Measured properties

Tl3.5(H3O)0.5H14(PO4)8(H2O)4 by measurement -> monoclinic angle β 90.17 °
VO2 (low-temperature monoclinic) by measurement -> monoclinic angle β 122.61 °
Pd5Si (monoclinic) by measurement -> monoclinic angle β 100.7 °
RbEuGeS4 (monoclinic) by measurement -> monoclinic angle β 108.65 °
Pb2Cu(AsO4)(CrO4)(OH) (fornacite, P21/c setting) by measurement -> monoclinic angle β 110.4 °
NiTh(NO3)6(H2O)8 by measurement -> monoclinic angle β 97 °
Sr3Ga2P4 (monoclinic, 200 K) by measurement -> monoclinic angle β 90.314 °
Sr2MnMoO6 (monoclinic double perovskite) by measurement -> monoclinic angle β 89.92 °
DyCl3(H2O)6 (298 K) by measurement -> monoclinic angle β 93.69 °
Na3HP2O6(H2O)9 by measurement -> monoclinic angle β 110 °
NbOBr2 (NbOCl2 type) by measurement -> monoclinic angle β 105 °
K2H2P2O7(H2O)0.5 by measurement -> monoclinic angle β 120.7 °
Na1.81FeFe(CN)6 (monoclinic, contains 12 wt% water) by measurement -> monoclinic angle β 92.35 °
CaMg(UO2)(CO3)3(H2O)12 (swartzite) by measurement -> monoclinic angle β 99.43 °
TeCl4 (293 K) by measurement -> monoclinic angle β 116.82 °
Al45Cr7 (monoclinic) by measurement -> monoclinic angle β 128.7 °
SiO2 (coesite, undoped, about 32 ppmw H2O, 298 K) by measurement -> monoclinic angle β 120.29 °
KH2PO4 (monoclinic (phase II), 468 K) by measurement -> monoclinic angle β 92.2 °
Na2Mg(SO4)2(H2O)4 (blödite) by measurement -> monoclinic angle β 100.87 °
CuSO4(H2O)3 (bonattite) by measurement -> monoclinic angle β 97 °
(PbS)1.12VS2 (monoclinic misfit layer, PbS sublattice) by measurement -> monoclinic angle β 98.95 °
Cu2S (chalcocite (monoclinic, pseudo-orthorhombic)) by measurement -> monoclinic angle β 90 °
Cd2P3Cl (powder) by measurement -> monoclinic angle β 100.8 °
KCu(CN)2 (monoclinic) by measurement -> monoclinic angle β 102.2 °
LuRh3B2 (ErIr3B2 type) by measurement -> monoclinic angle β 90.9 °
PbMnO2.75 (powder, monoclinic perovskite-related) by measurement -> monoclinic angle β 130 °
Na2Th(SO4)3(H2O)6 by measurement -> monoclinic angle β 91.925 °
Ag2Te (hessite) by measurement -> monoclinic angle β 112.9 °
Ba4Ga5As8 (monoclinic, 200 K) by measurement -> monoclinic angle β 110.01 °
(NH4)9H(P3O10)2(H2O)2 by measurement -> monoclinic angle β 112.2 °
Ca0.68Mn0.44Mg0.88Si2O6 (manganoan diopside (clinopyroxene)) by measurement -> monoclinic angle β 106.44 °
KAlSi3O8 (orthoclase) by measurement -> monoclinic angle β 116.3 °